Reported measurements

| formula | resistivity [μΩ cm], experimental |
|---|---|
| Au (ideally pure element, intrinsic part, 80 K) | 0.46 |
| Hg (solid, 77 K) | 5.81 |
| Au0.7Pt0.3 (single-phase solid solution) | 38 |
| CoSi2 (film, epitaxial single-crystal film, MBE) | 10 |
| Zr (P63/mmc, alpha, hcp, 278 K) | 43.74 |
| NbSi2 (film, furnace-grown from metal on poly-Si) | 50 |
| Yb (293 K) | 25.1 |
| NbC0.49 (hexagonal, 293 K) | 148 |